Laboratory data

Task: give the experimental result for ZnS (P63mc, at 588 nm, wurtzite, natural mineral, very low iron).
Answer: reflectance 16 %

Task: give the experimental result for Zn (at 10000 nm).
Answer: reflectance 98 %

Task: give the experimental result for PbCuAsS3 (Pmn21, at 640 nm, seligmannite, R2 polarisation).
Answer: reflectance 32 %

Q: What reflectance has been measured for Al (at 800 nm, polished, fresh surface)?
A: 87 %.